Measured properties

Experiments find that PuNi5 (P6/mmm, CaZn5 type, Ni-rich) has a unit cell of a = 4.86 Å, c = 3.98 Å.
Experiments find that CuFe2O4 (tetragonal, slowly cooled) has a unit cell of a = 8.22 Å, c = 8.7 Å.
Experiment gives Pb5(PO4)3F (apatite) a unit cell of a = 9.78 Å.
Experiments find that SrAlSiN3 has a unit cell of a = 9.84 Å, b = 5.76 Å, c = 5.18 Å.
Experiment gives SmRh2 (Fd-3m, MgCu2 type) a unit cell of a = 7.54 Å.
Experiments find that Eu3O4Br (orthorhombic) has a unit cell of a = 11.99 Å, b = 11.85 Å, c = 4.12 Å.
Experiment gives I (orthorhombic, 293 K) a unit cell of a = 4.79 Å, b = 7.27 Å, c = 9.79 Å.
Experiment gives TlCl (99.999% purity) a unit cell of a = 3.84 Å.